{"formula": "Ni3Sn4 (298 K)", "source": "lab-measured", "formation enthalpy [kJ/mol]": -168}